Laboratory data

As measured, Bi0.8Nd0.2FeO3 (ceramic, monoclinic, single sextet, for Fe, 298 K) is found to have a hyperfine field of 496.94 kOe.
Lu3Fe5O12 (ceramic, garnet, Lu site, nuclear quadrupole interaction neglected, corrected for rare-earth impurities, for Lu) was studied experimentally, and its hyperfine field equals 130 kOe.
CoO (Fe3+ impurity in CoO host, for Fe, 78 K) was studied experimentally, and its hyperfine field equals 557 kOe.
Co (dilute implanted F impurity, 18% of atoms, for F) was studied experimentally, and its hyperfine field equals 31.4 kOe.
EuGe2 (for Eu, 4.2 K) was studied experimentally, and its hyperfine field equals 229 kOe.
As measured, MgCr2O4 (57Fe probe, for Fe, 0 K) is found to have a hyperfine field of 131 kOe.
Fe (for Fe) was studied experimentally, and its hyperfine field equals 339 kOe.
Y2Ru2O7 (pyrochlore, for Ru) was studied experimentally, and its hyperfine field equals 126 kOe.
Eu2PdSi3 (powder, R2 site, for Eu, 2 K) was studied experimentally, and its hyperfine field equals 262 kOe.
Fe3O4 (magnetite, octahedral B site, natural near-stoichiometric magnetite in ore, for Fe) was studied experimentally, and its hyperfine field equals 454 kOe.
MnF2 (total internal field at 19F nucleus, approximate, for F, 4.2 K) was studied experimentally, and its hyperfine field equals 40 kOe.
As measured, Fe (for Fe) is found to have a hyperfine field of 340 kOe.
As measured, Y3Fe5O12 (octahedral Fe3+, for Fe, 78 K) is found to have a hyperfine field of 540 kOe.
As measured, Fe2B (peak of field distribution, phase in boron-implanted steel surface, for Fe) is found to have a hyperfine field of 236 kOe.
Fe0.96Co0.04 (film, Fe with two Co in first two shells, electrodeposited, for Fe) was studied experimentally, and its hyperfine field equals 358 kOe.
As measured, PdMnSb (F-43m, C1b, for Sb, 100 K) is found to have a hyperfine field of 307 kOe.
NiFe0.5Cr1.5O4 (polycrystal, spinel, octahedral B site, average field, quenched, for Ni) was studied experimentally, and its hyperfine field equals 48 kOe.
Mn2CoSn (Pm-3m, B2 (disordered), component of broad field distribution, disordered alloy, for Sn, 50 K) was studied experimentally, and its hyperfine field equals 260 kOe.
Fe (dilute Dy-161 impurity in Fe, high-field site, implanted Tb-161 source, for Dy) was studied experimentally, and its hyperfine field equals 6700 kOe.
K3Fe(CN)6 (paramagnet, hyperfine tensor z component, extrapolated to magnetic saturation, for Fe, along z) was studied experimentally, and its hyperfine field equals 247 kOe.
As measured, Fe3B7O13Br (trigonal boracite, site A, for Fe, 17.5 K) is found to have a hyperfine field of 68 kOe.
As measured, Fe80P13C7 (amorphous, mean over sites, approximate, as-quenched, for Fe, 298 K) is found to have a hyperfine field of 245 kOe.
Fe0.828Ni0.172 (α2 martensite, phase in Bilibino meteorite, for Fe, 295 K) was studied experimentally, and its hyperfine field equals 341.7 kOe.
As measured, Ca0.1Y2.9Sn0.1Fe4.9O12 (garnet, octahedral a site, for Sn, 77 K) is found to have a hyperfine field of 210 kOe.